Values from experiment

Measurements on GaAs (75 K) yield a linear thermal expansion coefficient of 0.9 10⁻⁶/K.
By experiment, one obtains for BeO (ceramic, sintered, bulk density 2.8 g/cm3, 298 to 973 K) a linear thermal expansion coefficient of 8.4 10⁻⁶/K.
By experiment, one obtains for Nb5Si3 a linear thermal expansion coefficient of 7.3 10⁻⁶/K.
By experiment, one obtains for C (Fd-3m, diamond) a linear thermal expansion coefficient of 1.1 10⁻⁶/K.
Measurements on SiO2 (amorphous, 99.9% purity) yield a linear thermal expansion coefficient of 0.55 10⁻⁶/K.
Measurements on (ZrO2)0.9(Y2O3)0.1 (ceramic, 873 K) yield a linear thermal expansion coefficient of 9.7 10⁻⁶/K.
By experiment, one obtains for BaHf0.9Y0.1O3 (cubic perovskite, oxygen-deficient O3-y, 290 to 1200 K) a linear thermal expansion coefficient of 7.6 10⁻⁶/K.
By experiment, one obtains for Mn (α, 100 K) a linear thermal expansion coefficient of 6.2 10⁻⁶/K.